Experimental results

[measured] Sc (I): melting point = 1810 K
[measured] Cd (temperature on IPTS-68 scale): melting point = 594 K
[measured] Al (99% pure): melting point = 922 K
[measured] LiAlSi3O8: melting point = 1460 K
[measured] Ta0.901W0.099: melting point = 3320 K
[measured] B4C: melting point = 2730 K
[measured] Na3AlF6: melting point = 1280 K
[measured] SnF2 (monoclinic): melting point = 486 K
[measured] Zr: melting point = 2120 K
[measured] ZnSnP2: melting point = 1200 K
[measured] Cu2Se: melting point = 1400 K
[measured] Au (freezing point, ITS-90 fixed point): melting point = 1340 K
[measured] InBr (orthorhombic): melting point = 563 K
[measured] RbF: melting point = 1070 K
[measured] K2Ge4O9: melting point = 1310 K
[measured] NiCl2: melting point = 1280 K
[measured] Y3Al5O12: melting point = 2230 K
[measured] Cu3As: melting point = 1100 K
[measured] MnSiO3 (rhodonite): melting point = 1560 K
[measured] VC (cubic): melting point = 2970 K
[measured] H2O (ice I, ice point, air-saturated water at 1 atm): melting point = 273 K
[measured] Cu (ITS-90 freezing point): melting point = 1360 K
[measured] UBi (incongruent, peritectic): melting point = 1720 K
[measured] Si3O2Br8: melting point = 291 K
[measured] RhSb3: melting point = 1170 K
[measured] SiH4: melting point = 88 K
[measured] BeO (P63mc, bromellite): melting point = 2840 K
[measured] Ta: melting point = 3280 K
[measured] Mg2Pb: melting point = 822 K
[measured] Ti (polycrystal, 99.9% purity): melting point = 1940 K
[measured] V (approximate): melting point = 2170 K
[measured] Sc: melting point = 1810 K